Reported measurements

KH2PO4 (I-42d) by measurement -> Poisson's ratio 0.23
Ni (polycrystal, cold-drawn) by measurement -> Poisson's ratio 0.3
Lu2O3 (790 K) by measurement -> Poisson's ratio 0.288
SiC (F-43m, 3C (β)) by measurement -> Poisson's ratio 0.14
H2O (polycrystal, ice, columnar S2 ice, perpendicular to long direction of grains, 268 K) by measurement -> Poisson's ratio 0.31
Si (transverse strain along [1-1-2], (110) wafer, along [1-11]) by measurement -> Poisson's ratio 0.182
Cu (polycrystal, 99.9% pure) by measurement -> Poisson's ratio 0.355
Al2O3 (R-3c, sapphire, 300 K) by measurement -> Poisson's ratio 0.27